Values from experiment

- FePSe3 (R3, FePSe3 type): unit cell (measured) c = 19.8 Å